Experimental results

By experiment, one obtains for Al (occupied s/sp band) a valence band width of 11 eV.
Measurements on Ge yield a valence band width of 13 eV.